| Crystal | Eg (eV) |
|---|---|
| ThTc2 | 0 |
| Be22Tc | 0 |